Experimental results

formula	linear thermal expansion coefficient (measured) [10⁻⁶/K]
NaCl	48
SiO2 (quartz, along c, 273 to 473 K)	7
Ca2Th(Si8O20) (tetragonal, along c, 298 K)	1.4
BN (hexagonal)	3.8
Ge (293 K)	5.95
LaGe2 (above polymorphic transformation, 603 to 1273 K)	8.9
B4C	6.08
AlN (hexagonal, in the basal plane)	5.3
Mo (1273 K)	5.5
In3Y (293 K)	18.2
Ga1.2In0.8Se3 (cubic, after quenching, 300 to 1100 K)	11.1
Zn (298 K)	35
Os (hexagonal, along c, 200 K)	6.03
SiO2 (α-quartz, along a)	13.3
Mg0.26Fe1.74SiO4 (olivine, natural sample, along b, 293 to 873 K)	10.3
Am	7.5
Al2O3 (in the basal plane, 400 K)	5.82
Sc (average over directions, 298 K)	10.26
Ti (923 K)	12
InN (P63mc, wurtzite)	3.6
Th (100 K)	9
CuInSe2 (I-42d, chalcopyrite)	8.11
YbC2 (I4/mmm, CaC2 type, along a, 5 to 297 K)	5
Zn (larger principal value)	64
W (mean coefficient, 278 K)	4.68
BN (hexagonal, pyrolytic (CVD), turbostratic, in the basal plane, 298 K)	1.2
CaCO3 (aragonite)	21
Tl (298 K)	29.9
SiC (300 K)	3.2
InAs (600 K)	5.67
SiO2 (amorphous, vitreous silica, approximate mean, 298 to 573 K)	0.5
NbB2 (293 to 1273 K)	7.9